As measured, Au (printed as conductivity, 293 K) is found to have a resistivity of 2.19 μΩ cm.
Be (commercially pure metal, 293 K) was studied experimentally, and its resistivity equals 3.3 μΩ cm.
As measured, Ir (293 K) is found to have a resistivity of 5.31 μΩ cm.
As measured, ZrB2 (probably sintered sample, 298 K) is found to have a resistivity of 9.7 μΩ cm.
Pt (fcc, 273 K) was studied experimentally, and its resistivity equals 9.81 μΩ cm.
As measured, Ti (polycrystal, 200 K) is found to have a resistivity of 25.7 μΩ cm.
Mg (electrical conductivity, 293 K) was studied experimentally, and its resistivity equals 4.35 μΩ cm.
Ta (ideal, residual resistivity subtracted, 273 K) was studied experimentally, and its resistivity equals 12.1 μΩ cm.
As measured, Pd0.953Ru0.047 (293 K) is found to have a resistivity of 24.2 μΩ cm.
As measured, TiN (film, reactively sputtered, -100 V substrate bias) is found to have a resistivity of 36 μΩ cm.
As measured, Fe (99.98% pure, 673.15 K) is found to have a resistivity of 43.29 μΩ cm.
Ho (polycrystal, 298 K) was studied experimentally, and its resistivity equals 88 μΩ cm.
Ag (fcc, 273 K) was studied experimentally, and its resistivity equals 1.5 μΩ cm.
As measured, HfN (fcc) is found to have a resistivity of 26 μΩ cm.
Pt0.979W0.021 (2 wt% W alloy, 293 K) was studied experimentally, and its resistivity equals 21.5 μΩ cm.
Mn (defect contribution subtracted, 298 K) was studied experimentally, and its resistivity equals 139 μΩ cm.
As measured, Be (given as conductivity) is found to have a resistivity of 4 μΩ cm.
As measured, Zn (291 K) is found to have a resistivity of 5.95 μΩ cm.
Mo0.66Re0.34 (1173 K) was studied experimentally, and its resistivity equals 58.8 μΩ cm.
Ti3AlC2 was studied experimentally, and its resistivity equals 34 μΩ cm.
Pu (β, 420 K) was studied experimentally, and its resistivity equals 108.5 μΩ cm.
As measured, ZrB2 (probably sintered sample, 298 K) is found to have a resistivity of 7 μΩ cm.
Hf (as-deposited crystal bar, 0.7% Zr, 473 K) was studied experimentally, and its resistivity equals 61.1 μΩ cm.
As measured, Ce (293 K) is found to have a resistivity of 78 μΩ cm.
Ag (673 K) was studied experimentally, and its resistivity equals 4 μΩ cm.
Rh (electrical conductivity) was studied experimentally, and its resistivity equals 4.5 μΩ cm.
Os (200 K) was studied experimentally, and its resistivity equals 5.49 μΩ cm.
As measured, Fe0.904Ni0.096 (293 K) is found to have a resistivity of 25.5 μΩ cm.
As measured, Cu0.9047Pd0.0953 (400 K) is found to have a resistivity of 10.36 μΩ cm.
As measured, Bi (polycrystal, rhombohedral, 295 K) is found to have a resistivity of 115 μΩ cm.
As measured, Ir (cubic, purest metal, from measured resistivity-temperature coefficient product, 273 K) is found to have a resistivity of 5 μΩ cm.
Pb (printed as electrical conductivity, 273 K) was studied experimentally, and its resistivity equals 19.2 μΩ cm.